Experiment gives FeP (bulk, helimagnetic to paramagnetic) a Néel temperature of 125 K.

Experiments find that UN has a Néel temperature of 49.5 K.

Experiment gives SmNiO3 (perovskite) a Néel temperature of 230 K.

Experiments find that MnNb2O6 (Pbcn, columbite) has a Néel temperature of 4.3 K.